Reported measurements

## TaFeTe4 (β, after heating to 450 °C, coexisting with α phase)
Measured results
unit cell: b = 12.437 Å